Laboratory data

SiC (ceramic, hot-pressed, 3.15-3.17 g/cm3) | measured | thermal conductivity 69.92 W/(m K)
FeCO3 (siderite, average of literature measurements, mostly 20-35 C, 298 K) | measured | thermal conductivity 3 W/(m K)
P (film, black phosphorus, multilayer flake, in-plane, along armchair) | measured | thermal conductivity 20 W/(m K)
Pb (commercially pure, 293 K) | measured | thermal conductivity 35 W/(m K)
Al2O3 (ceramic, typical engineering ceramic) | measured | thermal conductivity 30 W/(m K)
Ca (273 K) | measured | thermal conductivity 186 W/(m K)
Tb (polycrystal, 273.2 K) | measured | thermal conductivity 10.5 W/(m K)
Ta (293 K) | measured | thermal conductivity 56 W/(m K)
Cd (300 K) | measured | thermal conductivity 104.6 W/(m K)
LaFe3CoSb12 (300 K) | measured | thermal conductivity 1.6 W/(m K)
Fe (Im-3m, bcc, 273 to 373 K) | measured | thermal conductivity 78.2 W/(m K)
Al (373 K) | measured | thermal conductivity 234 W/(m K)
Y2O3 (1273 K) | measured | thermal conductivity 3 W/(m K)
Al2O3 (ceramic, 99% alumina ceramic, density 3.83 g/cm3, 300 K) | measured | thermal conductivity 29.3 W/(m K)
Au (100 K) | measured | thermal conductivity 327 W/(m K)
Nb (1500 K) | measured | thermal conductivity 72.1 W/(m K)
Cr (solid) | measured | thermal conductivity 91.3 W/(m K)
MgO (ceramic, dense) | measured | thermal conductivity 41.87 W/(m K)
Zr0.5Hf0.5NiSn0.98Bi0.02 (F-43m, half-Heusler, 298 K) | measured | thermal conductivity 7.4 W/(m K)
PbTe (total, minimum over the measured temperature range (about 300-873 K)) | measured | thermal conductivity 1.4 W/(m K)
MoS2 (monolayer, CVD, in the basal plane, 300 K) | measured | thermal conductivity 60.3 W/(m K)
Cd (298 K) | measured | thermal conductivity 91.73 W/(m K)
Ca (600 K) | measured | thermal conductivity 178 W/(m K)
MgO (ceramic) | measured | thermal conductivity 34.33 W/(m K)